GaP (F-43m, zincblende) | measured | zone-centre LO phonon 12.25 THz
C (Fd-3m, diamond, TO and LO degenerate at zone centre, 300 K) | measured | zone-centre LO phonon 39.9 THz
MgO | measured | zone-centre LO phonon 21.52 THz
GaSb (at helium temperature, 4 K) | measured | zone-centre LO phonon 7.204 THz
BaO (Fm-3m, rock salt, 300 K) | measured | zone-centre LO phonon 13.02 THz
CdS | measured | zone-centre LO phonon 9.1 THz
C (Fd-3m, diamond, degenerate LO-TO mode) | measured | zone-centre LO phonon 39.9 THz
GaAs (298 K) | measured | zone-centre LO phonon 8.8 THz
CdTe (coherent LO phonon emission peak) | measured | zone-centre LO phonon 5.1 THz